formula & method & refractive index \\
\hline
Ta2O5 (film, at 500 nm, electron-beam evaporated) & experiment & 2.16 \\
TlBrS (at 589 nm) & experiment & 2.46 \\
RbAl(SiO3)2 (at 589 nm) & experiment & 1.526 \\
Co (at 886 nm, in the basal plane) & experiment & 3.55 \\
Zn3(AsO4)2(H2O)8 (at 589 nm, middle principal value) & experiment & 1.638 \\
LiB3O5 (Pna21, at 404.7 nm, greatest principal value) & experiment & 1.6353 \\
YAlO3 (Pnma, Nd-doped laser crystal) & experiment & 1.96 \\
Ca9Si6O18H2(OH)8(H2O)6 (at 589 nm, jennite, least principal value) & experiment & 1.552 \\
RbH2AsO4 (at 347.2 nm, along c) & experiment & 1.5531 \\
SiC (at 501.7 nm, hexagonal, in the basal plane, 298 K) & experiment & 2.6837 \\
CdS (at 630 nm, hexagonal 6mm, along c) & experiment & 2.48 \\
SnO2 (at 535 nm, cassiterite, synthetic crystal, in the basal plane) & experiment & 2.0093 \\